Reported measurements

NaCl (total surface energy, BET area) was studied experimentally, and its mean surface energy equals 0.3 J/m².

Fe (at the melting point) was studied experimentally, and its mean surface energy equals 2.1 J/m².